Experiments find that Te (selenium type, hexagonal) has a unit cell of a = 4.457 Å, c = 5.929 Å. Experiments find that ScRhSi2 (ordered YZn3 type) has a unit cell of a = 6.292 Å, b = 4.025 Å, c = 9.517 Å. Experiments find that Ca3N2 (cubic) has a unit cell of a = 11.38 Å. Experiments find that Nb2GaC (MAX phase) has a unit cell of a = 3.13 Å, c = 13.56 Å. Experiments find that Fe(NH3)6Cl2 (K2PtCl6 type) has a unit cell of a = 10.15 Å. Experiment gives (NH4)2OsCl6 (Fm-3m, cubic) a unit cell of a = 9.881 Å. Experiments find that Mg12YZn (14H LPSO, precipitate phase in Mg-Zn-Zr-Y alloy) has a unit cell of c = 36.94 Å. Experiment gives FeAsS (arsenopyrite, 298 K) a unit cell of a = 5.76 Å, b = 5.69 Å, c = 5.785 Å.